Laboratory data

[lab-measured] Au (cubic, 298 K): density = 19300 kg/m³
[lab-measured] Ag (purest grade, 293 K): density = 10500 kg/m³
[lab-measured] Si: density = 2340 kg/m³
[lab-measured] NiS2: density = 4460 kg/m³